Experimental results

Fe (mean over range, 273 to 373 K) by measurement -> heat capacity 26.2 J/(mol K)
Th (298.15 K) by measurement -> heat capacity 26.23 J/(mol K)